Reported measurements

## UB4 (P4/mbm, UB4 type, for B-B)
Measured results
bond length: 1.69 Å

## KZnF3 (perovskite, for K-Zn)
Measured results
bond length: 3.52 Å

## KCuF3 (shortest equatorial bonds of elongated CuF6 octahedron, for Cu-F)
Measured results
bond length: 1.89 Å

## NbI4 (α, within metal atom pairs, for Nb-Nb)
Measured results
bond length: 3.31 Å

## Li2SrSiO4 (P3121, shortest of four distinct Sr-O distances, for Sr-O)
Measured results
bond length: 2.536 Å

## ErSCl (Pmmn, FeOCl type, S and Cl sites assigned by structural analogy, for Er-Cl)
Measured results
bond length: 2.64 Å

## KCuF3 (tetragonal distorted perovskite, two shortest bonds of distorted octahedron, for Cu-F)
Measured results
bond length: 1.89 Å

## Fe2SiO4 (Fd-3m, spinel, for Si-O, 464 K)
Measured results
bond length: 1.655 Å

## CuUO4 (P21/c, shortest Cu-O bond, for Cu-O)
Measured results
bond length: 1.95 Å

## KI (face-centered cubic alkali halide, for K-I)
Measured results
bond length: 3.53 Å

## Ba3NiRuSbO9 (P63/mmc, powder, 6H-BaTiO3 type, for Ni-O)
Measured results
bond length: 2.08 Å

## SrZrO3 (Pm-3m, perovskite, for Zr-O)
Measured results
bond length: 2.05 Å

## CuSO4(H2O)5 (P-1, S1-O3 bond in sulfate ion, for S-O)
Measured results
bond length: 1.47 Å

## LiCl (for Li-Cl)
Measured results
bond length: 2.565 Å

## MnSe (Fm-3m, NaCl type, for Mn-Se)
Measured results
bond length: 2.72 Å

## KMnF4 (short axial bond, first Mn site, for Mn-F, 19.1 K)
Measured results
bond length: 1.808 Å

## K3Nd(PO4)2 (P21/m, monoclinic, average, 7-coordinate Nd, for Nd-O)
Measured results
bond length: 2.44 Å

## Nb2O5 (C2/c, B-Nb2O5, shortest of six Nb-O distances, for Nb-O)
Measured results
bond length: 1.81 Å

## Ru(NH3)4(SO2)Cl2 (Cl bonded to Ru, trans isomer, for Ru-Cl)
Measured results
bond length: 2.415 Å

## BaCl2 (PbCl2 type, mean over 9 neighbours, for Ba-Cl)
Measured results
bond length: 3.24 Å

## Zn0.3Sn0.7O2 (amorphous, film, for Sn-O)
Measured results
bond length: 2.06 Å

## NiSbS (P213, ullmannite, cobaltite type, for Ni-Sb)
Measured results
bond length: 2.57 Å

## ErMo6S8 (for Er-S)
Measured results
bond length: 2.623 Å

## Na2Pt(CN)4Br2(H2O)2 (Pnma, for Pt-C)
Measured results
bond length: 2.003 Å